Values from experiment

- Al2O3 (sapphire, whisker, along fibre axis): Young's modulus (measured) 411.88 GPa
- Ni (polycrystal, magnetically saturated, quasi-isotropic, 93 K): Young's modulus (measured) 244 GPa
- MoSi2 (ceramic, sintered, 5% porosity, 298 K): Young's modulus (measured) 407 GPa
- Al2O3 (whisker, along its axis): Young's modulus (measured) 434 GPa